formula	resistivity (measured) [μΩ cm]
Sb (A7, in the basal plane, 273 K)	38.6
Cs (bcc, 300 K)	21.25
Ho (P63/mmc, A3 (hexagonal), 273 K)	87
Mg (P63/mmc, hcp, along c, 273 K)	3.47
Ni (Fm-3m, fcc, 298 K)	6.5
Ag (given as electrical conductivity, 298 K)	1.47
Cu0.9025Zn0.0975 (400 K)	4.63
Fe (300 K)	9.48
Au (293 K)	2.34
Cu (conductivity, electrical conductor grade, 293 K)	1.72
Co (residual resistivity 0.45 uohm cm included, 83 K)	1.24
Cu (573 K)	3.61